composition & method & activation energy of ionic conduction [eV] \\
\hline
BaF2 (573 to 893 K) & experiment & 1.49 \\
NaBrO3 (intrinsic, for Na, 453 to 513 K) & experiment & 1.6 \\
Ba0.894U0.102Ce0.004F2.208 (for F) & experiment & 0.53 \\
AgI (γ, for Ag) & experiment & 0.26 \\
AgI (α, for Ag, 417.6 to 823 K) & experiment & 0.0517 \\
Zr0.88Ca0.12O1.88 (for O) & experiment & 1.09 \\
Ca(N3)2 (powder, pressed powder, 353 to 383 K) & experiment & 0.94 \\
Li6BaLa2Ta2O12 (garnet, for Li) & experiment & 0.4 \\
Sr(NO3)2 (extrinsic) & experiment & 0.28 \\
Li2.25C0.75B0.25O3 (polycrystal, for Li, 343 to 503 K) & experiment & 0.54 \\
BaCe0.85Yb0.15O2.925 (proton conduction, nominal oxygen content, for H) & experiment & 0.54 \\
Ce0.88Ca0.12O1.88 (ceramic, low-temperature range, from sigma*T, vacancies associated with Ca, for O, 573 to 873 K) & experiment & 0.92 \\
TlI & experiment & 0.698 \\
Ce0.9Gd0.1O1.95 (ceramic, from Arrhenius fit of sigma*T, for O) & experiment & 0.64 \\
La9SmSi6O27 (P63/m, ceramic, apatite, total conductivity, from Arrhenius plot of sigma T, for O) & experiment & 0.82 \\
Na3Zr2Si2PO12 (rhombohedral NASICON, for Na) & experiment & 0.21 \\
Ce0.76Pr0.08Sm0.08Gd0.08O2 (ceramic, total conductivity, oxygen-deficient O2-delta, for O) & experiment & 0.56 \\
HZr2(PO4)3 (protonic conduction, ion-exchanged material, for H) & experiment & 0.44 \\
Li0.5Sr0.5Ta0.5Ti0.5O3 (below 150 C, for Li) & experiment & 0.33 \\
AgBr (from fit of sigma, not sigma T, 248 to 695 K) & experiment & 0.66 \\
NaI (low-temperature term of two-term fit) & experiment & 0.555 \\
Li10SiP2S12 (for Li) & experiment & 0.196 \\
NaAl11O17 (β-Al2O3, for Na) & experiment & 0.14 \\
Mg2SiO4 (conductivity at least partly ionic, 1213 to 1433 K) & experiment & 0.83 \\
LiF (extrinsic (impurity conduction)) & experiment & 0.45 \\
PbF2 (ß, for F) & experiment & 0.6 \\
La0.8Sr0.2Ga0.89Mg0.1O3 (ceramic, Ga-deficient, oxygen-deficient, O3-delta, for O) & experiment & 0.73 \\
Pb0.92Ge0.08F2.16 (for F) & experiment & 0.4 \\
CsF (polycrystal, 603 to 823 K) & experiment & 0.85 \\
BaCe0.4Zr0.4Gd0.1Dy0.1O3 (ceramic, total conductivity, wet oxygen, oxygen-deficient, for H) & experiment & 0.47 \\
LiZr2(PO4)3 (β (orthorhombic), above the transition near 300 C, for Li) & experiment & 0.44 \\
(ZrO2)0.9(Nd2O3)0.1 (from conductivity in air, for O, 873 to 1423 K) & experiment & 1.04 \\